Reported measurements

- Fe2AsO4SO4(OH)(H2O)5 (at 589 nm, sarmientite, greatest principal value): refractive index (measured) 1.698
- CaMgSi2O6 (C2/c, at 589 nm, diopside, natural, near-ideal composition, least principal value): refractive index (measured) 1.664
- MgAlBO4 (at 589 nm, sinhalite, greatest principal value): refractive index (measured) 1.708
- BaB2O4 (at 1064 nm, β, along c): refractive index (measured) 1.539
- S (at 589 nm, α, greatest principal value): refractive index (measured) 2.248
- HKSi2O5 (at 589 nm, least principal value): refractive index (measured) 1.495
- EuSe (mid-infrared): refractive index (measured) 2.4
- PbO (P4/nmm, at 589 nm, litharge, anisotropic crystal): refractive index (measured) 2.66
- NaAlSi3O8 (at 589 nm, albite, middle principal value): refractive index (measured) 1.534
- AgCl (at 2200 nm): refractive index (measured) 2
- NaNO2 (typical value, middle principal value): refractive index (measured) 1.411
- CaAl2Si2O8 (at 589 nm, anorthite, least principal value, 298 K): refractive index (measured) 1.576
- K2NaAlF6 (Fm-3m, at 589 nm, elpasolite): refractive index (measured) 1.376
- MgCO3 (R-3c, at 589 nm, magnesite, least principal value): refractive index (measured) 1.515
- CaF2 (transparent region): refractive index (measured) 1.45
- BeAl2O4 (at 500 nm, least principal value): refractive index (measured) 1.7466